Values from experiment

| compound | electron mobility [cm²/(V s)], lab-measured |
|---|---|
| ZnO (film, 2.5e+17 carriers per cm³, n-type, N-doped, 3e20 N per cm3, Hall) | 8 |
| Cd3As2 (tetragonal, n-type, vapor grown, 4 sublimations, Hall, 77 K) | 31000 |
| InP (semi-insulating, Fe-doped, as-grown LEC, Hall) | 2840 |
| Bi2S3 (polycrystal, 6.1e+18 carriers per cm³, n-type, undoped, 84% dense, Hall, 298 K) | 13 |